GaAs (F-43m, zincblende, direct, 0 K) by measurement -> band gap 1.52 eV
BaSi2 (film, indirect; absorption edge minus assumed 25 meV phonon energy, optical transmission) by measurement -> band gap 1.32 eV
Fe2O3 (γ) by measurement -> band gap 2.25 eV
S (α, orthorhombic) by measurement -> band gap 3.8 eV
HfS2 (P-3m1, 1T) by measurement -> band gap 1.8 eV
Te (0 K) by measurement -> band gap 0.33 eV
BaSn2S5 (orthorhombic, approximate value) by measurement -> band gap 2.35 eV
LiGaGe2Se6 by measurement -> band gap 2.64 eV